By experiment, one obtains for SiO2 (amorphous, fused quartz, at 3 GHz, 298 K) a static permittivity of 3.8.